Zn3P2 (tetragonal, 160 K) | measured | Debye temperature 369 K
Al2O3 (sapphire, approximate, synthetic sapphire) | measured | Debye temperature 980 K